| composition | defect level below the conduction band [meV], measured |
|---|---|
| Ge (donor, ground state 1s(A1), for As) | 14 |
| ZnO (shallow donor, electron-irradiated bulk, for Zn interstitial) | 30 |
| GaP (donor, Ga site, optical ionisation energy, for Si) | 88 |
| GaAs (donor, As site, for Se) | 5 |